Values from experiment

- MgF2 (polarized along [1-10], along [110]): transverse speed of sound (experimental) 2.82 km/s
- Ru (hexagonal, along c, 293 K): transverse speed of sound (experimental) 3.95 km/s
- CoSb3 (Im-3, skutterudite, 99.5% dense, 298 K): transverse speed of sound (experimental) 2.64 km/s
- MnSi (along [111], 6.5 K): transverse speed of sound (experimental) 4.53 km/s
- BaTiO3 (sample density 5.5 g/cm3, 293 K): transverse speed of sound (experimental) 3.03 km/s
- ZnO (film, textured film, density 12% below crystal): transverse speed of sound (experimental) 2.6 km/s
- Na0.52WO3 (cubic, Hill average of single-crystal elastic constants, 521 K): transverse speed of sound (experimental) 4.237 km/s
- MnO (isotropic average from elastic moduli, 300 K): transverse speed of sound (experimental) 3.57 km/s
- BaMnF4 (orthorhombic, along a, 298 K): transverse speed of sound (experimental) 1.93 km/s
- SmAlO3 (perovskite, isotropic aggregate value): transverse speed of sound (experimental) 4.14 km/s
- Fe2.31Mg0.36Ca0.24Mn0.12Al2Si3O12 (Ia-3d, garnet, displacement [001], along [100]): transverse speed of sound (experimental) 4.52 km/s
- ZnS (hexagonal, polarised along [001], along [100], 293 K): transverse speed of sound (experimental) 2.652 km/s
- NaClO3 (cubic, along [111], 298 K): transverse speed of sound (experimental) 2.52 km/s
- H2O (ice): transverse speed of sound (experimental) 1.99 km/s
- Hf: transverse speed of sound (experimental) 2.12 km/s
- TeO2 (tetragonal 422, along [110]): transverse speed of sound (experimental) 0.616 km/s